formula & method & Néel temperature [K] \\
\hline
LiFeO2 (β (Q_II), tetragonal) & experiment & 42 \\
GdBa2Cu3O7 (Gd sublattice ordering, oxygen slightly deficient) & experiment & 2.2 \\
RbMnCl3(H2O)2 (Pcca, α) & experiment & 4.6 \\
Mn2As (tetragonal) & experiment & 573 \\
CuSeO4(H2O)5 (3-d ordering of chain copper subsystem) & experiment & 0.045 \\
Pb3Fe2WO9 & experiment & 383 \\
Fe0.33NbS2 & experiment & 47 \\
CaCo2P2 (I4/mmm, ThCr2Si2 type, collapsed structure) & experiment & 113 \\
YbFeO3 (orthorhombic, Fe sublattice ordering, hydrothermal sample) & experiment & 628 \\
La2CuO4 (powder, oxygen-doped, after 100 bar O2 anneal at 500 C; approximate) & experiment & 230 \\
GdCo2B2C & experiment & 8.8 \\
RbMnCl3 (doped with <1% Sm3+) & experiment & 96 \\
ZnFe2O4 (cubic spinel) & experiment & 9 \\
SrMn3P4O14 (powder, incommensurate order below TN1; second transition at 1.75 K) & experiment & 2.2 \\
CaFe2As2 (first-order combined magnetic and structural transition) & experiment & 168 \\
Sr2Mn3Sb2O2 (Mn1 sublattice (MnO2 layers), approximate) & experiment & 65 \\